| compound | longitudinal speed of sound [km/s], measured |
|---|---|
| Y3Ga5O12 (along [100]) | 7.1 |
| TiO2 (P42/mnm, rutile, along c, 293 K) | 11 |
| Mg0.8Fe0.2SiO3 (bronzite, along [010]) | 6.9 |
| TiO2 (along [11-20]) | 7.9 |
| CaCO3 (298 K) | 6.6 |
| Al2O3 (corundum) | 11 |
| Mn1.65Fe1.305Mg0.006Ca0.039Al2Si3O12 (Ia-3d, polycrystal, garnet, Hill average from single-crystal data) | 8.5 |
| KAl2(Si3Al)O10(OH)2 (muscovite) | 5.8 |
| SiO2 (α-quartz, along [010]) | 5.9 |
| Y3Al5O12 (garnet, along [100], 298 K) | 8.6 |
| Ni (polycrystal) | 5.7 |
| BeO (P63mc, polycrystal, bromellite, 298 K) | 12 |